Values from experiment

composition	core-level binding energy (lab-measured) [eV]
Ge (2p1/2, for Ge)	1249
Sb (4s, for Sb)	153.2
NiO (film, 1s, thin oxide on Ni, relative to Ni Fermi level, for O)	529.7
Cu2ZnSn(S0.3Se0.7)4 (3d, for Se)	54.4
Si (1s, for Si)	1839.8
BiVO4 (powder, monoclinic scheelite, 4f7/2, for Bi)	158.52
Cu (M2 edge (3p1/2), for Cu)	77.3
As (3s, relative to valence band top, for As)	204.7
La0.5Sr0.5Co0.8Ga0.2O3 (film, O 1s, bulk oxide component from curve fit, oxygen-deficient (3-delta), for O)	528.5
Ca(OH)2 (O 1s, average of database entries, for O)	531.2
TbSb (Fm-3m, NaCl type, 4f, 6G final state, vs Fermi level, for Tb)	10.1
Pb2P2S6 (5d5/2, C 1s at 285.0 eV, for Pb)	19.5
SiO2 (amorphous, Si 2s, as-received surface, for Si)	154.8
TbSb (4f, final state 6G, relative to Fermi level, for Tb)	10.1
Al (2p, for Al)	72.4
TiB2 (film, B 1s, formed in surface of annealed B-implanted Ni-Ti alloy, for B)	187.5